Measured properties

[measured] MgB2 (hexagonal): superconducting temperature = -233 °C